Reported measurements

composition, source, Schottky defect formation energy [eV]
TlCl (473 to 603 K), lab-measured, 1.36
KBr, lab-measured, 2.3
NaCl (enthalpy at elevated temperatures), lab-measured, 2.41
LiF (vacancy pair), lab-measured, 2.68
RbI, lab-measured, 2.1
"KF (Fm-3m, rock salt)", lab-measured, 2.64
KI, lab-measured, 2.2
KI (from doped material), lab-measured, 2.21
NaI (analysis including long-range electrostatic interactions), lab-measured, 2
LiF (733 to 1113 K), lab-measured, 2.68
"CsCl (α, 753 to 883 K)", lab-measured, 2.1
NaCl (doped material), lab-measured, 2.45
NaI (analysis includes long-range electrostatic interactions), lab-measured, 2
PbS, lab-measured, 1.75